Experimental results

composition & method & heat capacity [J/(mol K)] \\
\hline
MgO & experiment & 35.8 \\
SrCl2 (298 K) & experiment & 79.7 \\
ZnS (polycrystal, CVD standard grade, mixed cubic and hexagonal) & experiment & 47.8 \\
CaCl2 (293 K) & experiment & 76.2 \\
Rh (Fm-3m, A1, 298 K) & experiment & 24.5 \\
Sb (R-3m, A7) & experiment & 25.43 \\
Fe (specific heat relative to water = 1, historical 1819 measurement) & experiment & 25.7 \\
Co (mean over range, 288 to 373 K) & experiment & 25.4 \\
CuBr (γ, 298 K) & experiment & 54.7 \\
K2O (298 K) & experiment & 74.4 \\
KF (from polynomial fit to data, 298.15 K) & experiment & 49.113 \\
Co3N (298 K) & experiment & 91.9 \\
Fe (mean over the range, 273 to 373 K) & experiment & 25.5 \\
I2 (orthorhombic, room temperature or 0-100 C mean) & experiment & 55.6 \\
Sb (273 K) & experiment & 25.08 \\
La2(MoO4)3 (288 K) & experiment & 364 \\